Measured properties

Al0.46In0.54As (film, MOVPE, from self-consistent Schrodinger-Poisson analysis, with InP, Al0.46In0.54As's edge is higher, 300 K) | experimental | size of the conduction band offset 349 meV
ZnSe (with Zn0.77Mn0.23Se) | experimental | size of the conduction band offset 90 meV
In0.53Ga0.47As (lattice-matched, type I, approximate, with InP) | experimental | size of the conduction band offset 250 meV
Ga0.5In0.5P (composition x about 0.5, with GaAs, Ga0.5In0.5P's edge is higher) | experimental | size of the conduction band offset 108 meV
InP (lattice matched, consensus of measurements, with In0.53Ga0.47As, InP's edge is higher) | experimental | size of the conduction band offset 260 meV
InAs0.45P0.55 (film, strained quantum well, with InP) | experimental | size of the conduction band offset 163 meV
Ga0.63In0.37As (film, strained 70 A wells in InP-barrier superlattice, corrected from activation energy, with InP, InP's edge is higher) | experimental | size of the conduction band offset 175 meV